Laboratory data

[experimental] InAsO4(H2O)2 (orthorhombic, axis setting with a < b < c): unit cell = a = 9.09 Å, b = 10.344 Å, c = 10.468 Å
[experimental] LaRu2 (powder, 293 K): unit cell = a = 7.704 Å
[experimental] UN0.96C0.04: unit cell = a = 4.892 Å
[experimental] BiSI (orthorhombic, Pnma setting): unit cell = a = 8.44 Å, b = 4.13 Å, c = 10.26 Å